Reported measurements

- Si3N4 (α, whisker, along its axis): Young's modulus (experimental) 380 GPa
- Cu (polycrystal, cold-rolled textured sheet, along 90 deg to rolling direction): Young's modulus (experimental) 137.2 GPa
- W (293 K): Young's modulus (experimental) 408 GPa
- Ge: Young's modulus (experimental) 128 GPa